| Material | Band gap (eV) |
|---|---|
| Ga2GeSnSe6 | 1.98 |
| IrGe | 0 |